Values from experiment

Al2O3 (ceramic, 99% Al2O3 ceramic, 298 to 573 K) | experimental | linear thermal expansion coefficient 6.8 10⁻⁶/K
Al2O3 (corundum, 298 to 1273 K) | experimental | linear thermal expansion coefficient 8 10⁻⁶/K